Some typical values of the bandgap are 1.3 eV for thallium arsenic selenide (Tl3AsSe3), 0.68 eV for GaAs0.25Sb0.75, 0 eV for CaPtAs, 1.0 eV for iridium diarsenide (IrAs2), 0.53 eV for cadmium germanium arsenide (CdGeAs2), 0.92 eV for zinc diarsenide (ZnAs2), 0 eV for uranium monoarsenide (UAs), 2.0 eV for silver thioarsenite (Ag3AsS3), 0 eV for LaIrAs and 1.5 eV for LaZnAsO.